Pb5Ge3O11 | measured | spontaneous polarisation 4.8 μC/cm²
PbTiO3 (perovskite, maximum value) | measured | spontaneous polarisation 80 μC/cm²
Zn0.9Co0.05Li0.1O (film, 298 K) | measured | spontaneous polarisation 0.53 μC/cm²
NH4HSO4 (155 K) | measured | spontaneous polarisation 0.8 μC/cm²
KH2PO4 (Fdd2, maximum spontaneous polarisation) | measured | spontaneous polarisation 5 μC/cm²
LiNbO3 (maximum value over temperature) | measured | spontaneous polarisation 71 μC/cm²
TbMn2O5 (approximate, low temperature, zero magnetic field, along b) | measured | spontaneous polarisation 0.04 μC/cm²
SbSI (approximate; used for the first-order transition near the Curie point) | measured | spontaneous polarisation 10 μC/cm²